Measured properties

By experiment, one obtains for Pt2F6 (R-3, LiSbF6 type) a Curie-Weiss temperature of 18 K. By experiment, one obtains for KMn0.724Ni0.276F3 (fitted above 450 K) a Curie-Weiss temperature of -196 K. Measurements on CdMnCrO4 (spinel) yield a Curie-Weiss temperature of -95 K. By experiment, one obtains for Co a Curie-Weiss temperature of 1415 K. By experiment, one obtains for GdRh5 (high-temperature phase, unannealed) a Curie-Weiss temperature of 38 K. By experiment, one obtains for UAs2 (P4/nmm) a Curie-Weiss temperature of 72 K. Measurements on Cr2O3 (very approximate, Curie-Weiss law poorly obeyed) yield a Curie-Weiss temperature of -550 K. By experiment, one obtains for Sc3In (P63/mmc, hexagonal) a Curie-Weiss temperature of 16 K. By experiment, one obtains for DyPd2Si2 a Curie-Weiss temperature of -4 K. By experiment, one obtains for ErCo2Ge2 a Curie-Weiss temperature of -8 K. By experiment, one obtains for V2O3 (fit above TN and below 400 K, with constant term, along c) a Curie-Weiss temperature of -660 K. Measurements on Pb0.684Eu0.316Te (Curie-Weiss fit with diamagnetic host term) yield a Curie-Weiss temperature of -4.6 K. Measurements on TbFe4P12 (Im-3, filled skutterudite) yield a Curie-Weiss temperature of 10 K. By experiment, one obtains for MnCrAlO4 (Fd-3m, spinel) a Curie-Weiss temperature of -250 K. Measurements on KO2 (II) yield a Curie-Weiss temperature of -18 K. Measurements on La0.03Eu0.97B6 yield a Curie-Weiss temperature of 20 K.